composition & method & melting point [°C] \\
\hline
Te (rhombic (as listed), metallic) & experiment & 452 \\
AlTlGeS4 (orthorhombic) & experiment & 775 \\
Ni2Si (approximate) & experiment & 1250 \\
Pm & experiment & 1035 \\
P4S7 (monoclinic) & experiment & 312 \\
Mg2Si (Fm-3m, fluorite) & experiment & 1070 \\
Ti (Im-3m, bcc) & experiment & 1700 \\
Ni3B & experiment & 1166 \\
Y & experiment & 1504 \\
SnSe & experiment & 857 \\
ClOClO3 (solid) & experiment & -117 \\
NbCr2 & experiment & 1740 \\